By experiment, one obtains for EuBr2 a melting point of 677 °C.
Measurements on Cu8GeS6 (incongruent) yield a melting point of 980 °C.